Values from experiment

ZnF2(H2O)4 (Pca21) by measurement -> density 2.309 g/cm³
FeS2 (marcasite) by measurement -> density 4.89 g/cm³